Measured properties

## MgFe2O4 (depends on heat treatment)
Experimental results
saturation magnetisation: 0.145 T

## Y3Fe5O12 (film, 9 nm thick PLD film on Gd3Ga5O12(111), Fe-deficient surface)
Experimental results
saturation magnetisation: 0.131 T

## Fe2O3 (hematite (α), weak moment from spin canting, 297 K)
Experimental results
saturation magnetisation: 0.00327 T

## Y2.86La0.14Fe3.75Ga1.25O12 (film)
Experimental results
saturation magnetisation: 0.015 T

## CrI3 (P3112)
Experimental results
saturation magnetisation: 0.269 T

## Ce0.97Co0.03O2 (film, 3% Co-doped CeO2 film, origin of ferromagnetism uncertain)
Experimental results
saturation magnetisation: 0.0503 T

## Fe0.66Co0.34 (saturation induction, 35 wt% Co)
Experimental results
saturation magnetisation: 2.45 T

## BaCo0.75Zn0.75Fe16.5O27 (W-type hexagonal ferrite, 293 K)
Experimental results
saturation magnetisation: 0.452 T